Laboratory data

## CaSiO3 (perovskite, 298 K)
Experimental results
pressure derivative of the bulk modulus: 4.8

## Ga2O3 (β)
Experimental results
pressure derivative of the bulk modulus: 4.3

## KCl (adiabatic, from low-pressure elastic constants)
Experimental results
pressure derivative of the bulk modulus: 5.34

## Nb (isothermal, 298 K)
Experimental results
pressure derivative of the bulk modulus: 4.1

## LiCl (isothermal)
Experimental results
pressure derivative of the bulk modulus: 3.4

## CaO (6-coordinated)
Experimental results
pressure derivative of the bulk modulus: 4.7

## HfO2 (Pnma, PbCl2 type)
Experimental results
pressure derivative of the bulk modulus: 2.6

## Cu (isothermal)
Experimental results
pressure derivative of the bulk modulus: 5.62